Experimental results

Researchers measured C24HSO4(H2SO4)2 (α, first-stage graphite intercalation compound, stacking repeat distance) and found that its unit cell is c = 7.98 Å.

Researchers measured TiMn (P42/mnm, D8b (sigma)) and found that its unit cell is a = 8.88 Å, c = 4.542 Å.

Researchers measured CoSbS (marcasite type, ordered, mineral costibite, 298 K) and found that its unit cell is a = 4.868 Å.

Researchers measured TaB2 (P6/mmm, AlB2 type) and found that its unit cell is a = 3.08 Å, c = 3.27 Å.

Researchers measured Mn4Dy6Si6O24(OH)2 (apatite, hydrothermally synthesized) and found that its unit cell is a = 9.33 Å, c = 6.68 Å.

When Fe2Si2Al9 (β, tetragonal) is measured, the unit cell is a = 6.18 Å.

Researchers measured NaHoO2 (cubic, disordered NaCl type) and found that its unit cell is a = 4.767 Å.

When SrS (Fm-3m, rock salt) is measured, the unit cell is a = 6.01 Å.

When TlPb2Cl5 (hephaistosite) is measured, the unit cell is a = 9.003 Å, b = 7.972 Å, c = 12.569 Å.

When Ca2P2O7 (P41, β) is measured, the unit cell is a = 6.66 Å.

Researchers measured Ca2P4O12 (triclinic cyclotetraphosphate) and found that its unit cell is a = 8.02 Å, b = 10.42 Å, c = 7.2 Å.

Researchers measured Na2CuP2O7 (β) and found that its unit cell is a = 14.728 Å, b = 5.698 Å, c = 8.067 Å.